Reported measurements

Researchers measured Ga5IrU (P4/mmm, HoCoGa5 type) and found that its unit cell is a = 4.317 Å, c = 6.745 Å. Researchers measured K3Ir(NO2)6 (J2_1 or related cubic structure) and found that its unit cell is a = 10.6 Å.